Reported measurements

compound, source, activation energy of diffusion [eV]
"Nb (Li-6 implanted at room temperature, for Li, 823 to 923 K)", lab-measured, 1.3
"SiO2 (amorphous, film, D+ ions, buried oxide, from mobility, for D)", lab-measured, 0.8